Laboratory data

Experiments find that Co0.599Ni0.401 (polycrystal, at 900 Oe) has a saturation magnetostriction of 6 10⁻⁶.

Experiments find that Y3Fe4.2Ga0.8O12 (along [100], 300 K) has a saturation magnetostriction of -0.85 10⁻⁶.

Experiment gives Y3Fe5O12 (along [100], 298 K) a saturation magnetostriction of -1.4 10⁻⁶.

Experiments find that Fe74Al4Ga2P12B4Si4 (amorphous) has a saturation magnetostriction of 28 10⁻⁶.

Experiment gives Fe0.40Ni0.40P0.13C0.07 (amorphous, ribbon, average over field and observation directions, at 20 kOe) a saturation magnetostriction of 15 10⁻⁶.

Experiment gives Li0.5Fe2.5O4 (inverse spinel, disordered, along [111], 77 K) a saturation magnetostriction of 4 10⁻⁶.

Experiment gives Fe (along [111], 77 K) a saturation magnetostriction of -30 10⁻⁶.

Experiments find that MgFe2O4 (spinel, along [111]) has a saturation magnetostriction of 1.7 10⁻⁶.